Values from experiment

Q: What linear thermal expansion coefficient has been measured for SiC (ceramic, β, sintered, General Electric, 773 K)?
A: 3.8 10⁻⁶/K.